Pt3Fe by measurement -> magnetic order antiferromagnetic
Fe0.26TaS2 by measurement -> magnetic order ferromagnetic